Reported measurements

Si (donor, +/0, for interstitial carbon-interstitial oxygen pair) | lab-measured | defect level above the valence band 0.36 eV
Si (acceptor, 0/- level, for Cu) | lab-measured | defect level above the valence band 0.49 eV
GaAs (acceptor, As site, for Sn) | lab-measured | defect level above the valence band 0.17 eV
Si (Fd-3m, diamond, donor, for Pt) | lab-measured | defect level above the valence band 0.32 eV
InP (acceptor, for Cu) | lab-measured | defect level above the valence band 0.06 eV
Ge (acceptor, ionization energy in p-type Ge, for Ni) | lab-measured | defect level above the valence band 0.23 eV
GaAs (film, hole trap, LPE-grown, for As vacancy complex) | lab-measured | defect level above the valence band 0.65 eV
InSb (double acceptor, shallower level, for Ag) | lab-measured | defect level above the valence band 0.022 eV
GaAs (acceptor, Fe3+ ground state, for Fe) | lab-measured | defect level above the valence band 0.5108 eV
Si (donor, pair axis along <111>, for Fe-Al pair) | lab-measured | defect level above the valence band 0.2 eV
CdTe (zinc blende, acceptor, As on Te site, charge state -, for As) | lab-measured | defect level above the valence band 0.1 eV
GaAs (acceptor, extrapolated to 0 K, for Fe) | lab-measured | defect level above the valence band 0.52 eV
Si (for Re) | lab-measured | defect level above the valence band 0.18 eV
Ge (substitutional, acceptor 0/-, apparent activation energy, for Cr) | lab-measured | defect level above the valence band 0.042 eV
Ge (first acceptor level (-/0), activation energy for hole emission, for vacancy-oxygen centre) | lab-measured | defect level above the valence band 0.33 eV
Si (donor, substitutional, activation energy, for Mn) | lab-measured | defect level above the valence band 0.34 eV
GaAs (acceptor, Ga site, for Cd) | lab-measured | defect level above the valence band 0.0345 eV
Si (acceptor, gamma-irradiated, tentative identification, for phosphorus-two-vacancy complex (PV2)) | lab-measured | defect level above the valence band 0.35 eV
C (Fd-3m, diamond, acceptor, approximate, for B) | lab-measured | defect level above the valence band 0.35 eV
InSb (F-43m, zincblende, acceptor, for Zn) | lab-measured | defect level above the valence band 0.01 eV
InSb (F-43m, acceptor, for Zn) | lab-measured | defect level above the valence band 0.0091 eV
GaP (Cu A center, for Cu, 0 K) | lab-measured | defect level above the valence band 0.5 eV
SiC (P63mc, 6H, acceptor, for Al) | lab-measured | defect level above the valence band 0.26 eV
GaAs (deep acceptor, for Cu) | lab-measured | defect level above the valence band 0.44 eV
Si (double acceptor, singly charged level, for Cd) | lab-measured | defect level above the valence band 0.55 eV
Ge (double acceptor, first ionization level, for Co) | lab-measured | defect level above the valence band 0.25 eV
GaAs (acceptor, for Cr, 300 K) | lab-measured | defect level above the valence band 0.64 eV
Si (for Cu) | lab-measured | defect level above the valence band 0.41 eV
Si (0/+, interstitial Cu, for Cu-B pair) | lab-measured | defect level above the valence band 0.22 eV
Ge (acceptor, for Pt) | lab-measured | defect level above the valence band 0.55 eV
GaP (acceptor, for Cd) | lab-measured | defect level above the valence band 0.102 eV
GaAs (double donor, D++/D+ transition, for As antisite (As on Ga site)) | lab-measured | defect level above the valence band 0.52 eV